Reported measurements

As measured, Cu (approximate value, for Ar) is found to have a heat of adsorption of 3.1 kcal/mol. Ni (catalyst, initial differential heat, for H2, 273 to 293 K) was studied experimentally, and its heat of adsorption equals 20 kcal/mol.